Values from experiment

GaN (film, n-type, annealed at 120 C, effective barrier, with Ti) was studied experimentally, and its Schottky barrier for electrons equals 294 meV. As measured, GaAs ((110) face, 1e+17 carriers per cm³, n-type, metal deposited as clusters on Xe buffer layer, about 35 A coverage, approximate metal-independent value, with Ga) is found to have a Schottky barrier for electrons of 320 meV.